Values from experiment

- Na2Ni(SO4)2(H2O)4 (nickelblödite): monoclinic angle β (measured) 100.7 °
- Pr3Fe27.5Ti1.5 (Nd3(Fe,Ti)29 type): monoclinic angle β (measured) 97.1 °
- Fe(UO2PO4)2(H2O)8 (bassetite): monoclinic angle β (measured) 90.53 °
- Bi2Sr2CuO6 (2201, monoclinic A2/a, some Ca on Sr site): monoclinic angle β (measured) 90 °
- BiCrO3 (powder, monoclinic perovskite, 298 K): monoclinic angle β (measured) 108.59 °
- Hg4SbO3(OH)3 (shakhovite): monoclinic angle β (measured) 98.86 °
- SiO2 (low tridymite): monoclinic angle β (measured) 105.79 °
- CeK(PO3)4 (type II): monoclinic angle β (measured) 90.46 °
- Cs6Ge2Se6 (monoclinic): monoclinic angle β (measured) 97.7 °
- V2O2(OH)3 (häggite): monoclinic angle β (measured) 98.25 °
- NbCl4 (I2/m setting): monoclinic angle β (measured) 91.92 °
- CaTiSiO5 (titanite (sphene)): monoclinic angle β (measured) 120 °
- Zn2(AsO4)(OH)(H2O) (legrandite): monoclinic angle β (measured) 104.39 °
- Ni48Mn39In9Si4 (polycrystal, 10M monoclinic martensite, as-spun ribbon, 298 K): monoclinic angle β (measured) 88.96 °
- CaAl2(PO4)2(OH)2(H2O) (gatumbaite): monoclinic angle β (measured) 91.05 °
- Ag2HgS2 (imiterite): monoclinic angle β (measured) 107.12 °